Reported measurements

Task: give the experimental result for Bi (heat of sublimation to free atoms, 298 K).
Answer: cohesive energy 49.7 kcal/mol

Q: What cohesive energy has been measured for Po (at 298.15 K or the melting point, not 0 K)?
A: 34.5 kcal/mol.

Q: What cohesive energy has been measured for Sn (heat of sublimation, 298 K)?
A: 70 kcal/mol.

Q: What cohesive energy has been measured for Sn (Fd-3m, grey)?
A: 71.4 kcal/mol.

Task: give the experimental result for Ga (enthalpy of atomization at 298.15 K, 298 K).
Answer: cohesive energy 69 kcal/mol

Q: What cohesive energy has been measured for Eu (enthalpy of formation of gaseous atoms at 298 K, 298 K)?
A: 42.4 kcal/mol.

Task: give the experimental result for Y (enthalpy of atomization at 300 K, 300 K).
Answer: cohesive energy 98 kcal/mol

Q: What cohesive energy has been measured for MnO (Fm-3m, NaCl type)?
A: 218.6 kcal/mol.

Task: give the experimental result for B (enthalpy of atomisation at 298 K, not 0 K, 298.15 K).
Answer: cohesive energy 135 kcal/mol

Q: What cohesive energy has been measured for Cr (sublimation enthalpy, extrapolated to 0 K, 0 K)?
A: 93.5 kcal/mol.

Task: give the experimental result for Th (heat of sublimation).
Answer: cohesive energy 137 kcal/mol

Task: give the experimental result for Be (standard enthalpy of atomization at 298 K, 298 K).
Answer: cohesive energy 76.63 kcal/mol

Task: give the experimental result for Be (sublimation energy, 0 K).
Answer: cohesive energy 78 kcal/mol

Q: What cohesive energy has been measured for Mg (P63/mmc, hcp, heat of sublimation)?
A: 35.6 kcal/mol.

Task: give the experimental result for Mo (heat of atomization at 25 C, 298 K).
Answer: cohesive energy 157.5 kcal/mol

Task: give the experimental result for Y (P63/mmc, hcp, atomization enthalpy at 298 K, 298 K).
Answer: cohesive energy 98 kcal/mol